Values from experiment

LaBrC (Gd2C2I2 type) | measured | superconducting temperature 7.1 K
LaBa2Cu3O7 (1-2-3, highest reported, depends on processing, oxygen content nominally near 7) | measured | superconducting temperature 92 K
Sc20Zr20Nb20Rh20Pd20 (Pm-3m, CsCl type) | measured | superconducting temperature 5.2 K
Ba0.6K0.4Fe2As2 (I4/mmm, ThCr2Si2 type) | measured | superconducting temperature 38 K